Values from experiment

RbI (Fm-3m, rock-salt, for Rb-I, 288 K) by measurement -> bond length 3.663 Å
B13C2 (between icosahedra, for B-B) by measurement -> bond length 1.73 Å
AgNpO2(SeO3) (β, Se(2) site, for Se-O) by measurement -> bond length 1.673 Å
Na3AlBeSi2O8 (P21212, for Al-O) by measurement -> bond length 1.77 Å
(NH4)2SbBr6 (Sb(III) site, [SbBr6]3- octahedron, for Sb-Br) by measurement -> bond length 2.79 Å
XeO3 (P212121, shortest of three distinct Xe-O bonds, for Xe-O) by measurement -> bond length 1.74 Å
NaCl (rock salt, for Na-Cl) by measurement -> bond length 2.82 Å
Fe (γ, fcc, high-temperature phase, stable below 1400 C, for Fe-Fe) by measurement -> bond length 2.585 Å
Ar (solid, for Ar-Ar, 4 K) by measurement -> bond length 3.756 Å
SiO2 (Cc, α-tridymite, Si10 site, mean over SiO4 tetrahedron, for Si-O) by measurement -> bond length 1.588 Å
Mn2Si2O6 (P21/c, primitive clinopyroxene, mean of 6, M1 site, for Mn-O) by measurement -> bond length 2.177 Å
SiO2 (P3121, α quartz, two shorter bonds of the tetrahedron, for Si-O) by measurement -> bond length 1.61 Å